[experimental] InP (F-43m, film, sphalerite, n-type epitaxial on InP:Fe, highest value, 296 K): electron mobility = 3540 cm²/(V s)
[experimental] GaAs (impurity concentration 1e16 cm-3, 300 K): electron mobility = 6000 cm²/(V s)